Measured properties

formula, source, diffusion prefactor D0 [cm²/s]
"Au (for Co, 700 to 950 K)", measured, 0.068
"Ag0.4718Mg0.5282 (polycrystal, for Ag, 773 to 973 K)", measured, 0.33